| composition | density [g/cm³], measured |
|---|---|
| KCl (sylvite, 298 K) | 2 |